Laboratory data

Si (interstitial, acceptor, for Ti) | experimental | defect level below the conduction band 0.08 eV